Experimental results

compound & method & elastic constant C12 [GPa] \\
\hline
BaF2 (Fm-3m, fluorite) & experiment & 40.3 \\
NH3SO3 (orthorhombic, 293 K) & experiment & 15.99 \\
Zn (hcp) & experiment & 31.1 \\
MgSiO3 (R-3, ilmenite structure, 298 K) & experiment & 168 \\
LiF & experiment & 48 \\
FeSiO3 (ferrosilite (orthorhombic pyroxene), 298 K) & experiment & 84 \\
Na (298 K) & experiment & 6.25 \\
Bi12SiO20 (cubic, 298 K) & experiment & 29.7 \\
SiO2 (α-quartz) & experiment & 7.1 \\
Al (Fm-3m, fcc, 298 K) & experiment & 62.2 \\
GaAs (F-43m, zincblende, adiabatic, 298 K) & experiment & 53.72 \\
InAs (77 K) & experiment & 50.25 \\
MgO (Fm-3m, B1, 77 K) & experiment & 93.8 \\
Ge (298 K) & experiment & 49 \\
TeO2 (tetragonal 422) & experiment & 51 \\
Si & experiment & 64.4 \\
RbAl(SeO4)2(H2O)12 (alum) & experiment & 9.96 \\
CaLa2S4 (cubic, 298 K) & experiment & 47 \\
K & experiment & 3.3 \\
Pb & experiment & 39.3 \\
Y3Al5O12 (garnet, 298 K) & experiment & 110.7 \\
V (300 K) & experiment & 119 \\
ZnS (hexagonal, 293 K) & experiment & 66.3 \\
MgO (Fm-3m, rock salt, 293 K) & experiment & 96.5 \\
Si (Fd-3m, diamond, p-type, 160 ohm cm, 298 K) & experiment & 63.5 \\
NbO2 (293 K) & experiment & 93 \\
CuZn (Pm-3m, B2, 298 K) & experiment & 110 \\
RbBr (140 K) & experiment & 4.44 \\
KI (Fm-3m, NaCl structure, adiabatic, 4.2 K) & experiment & 2.2 \\
Ca3Fe2Si3O12 (andradite, garnet, 96 mol% andradite, 298 K) & experiment & 92 \\
Th (298 K) & experiment & 50.9 \\
Mo (Im-3m, bcc, 1273 K) & experiment & 163 \\